Measured properties

| composition | Young's modulus [GPa], measured |
|---|---|
| Ti (hcp) | 112 |
| Y3Al5O12 (garnet, cubic) | 280 |
| BeO (298 K) | 393.3 |
| Ce0.45Nd0.45Fe3.5Co0.5Sb12 (polycrystal, skutterudite, p-type, nanograined, hot-pressed) | 129.7 |
| Pd77.5Ag6Si16.5 (amorphous) | 85 |
| W (1473 K) | 347.4 |
| NiAl | 190 |
| Ni (polycrystal, 99.99% pure, annealed) | 207 |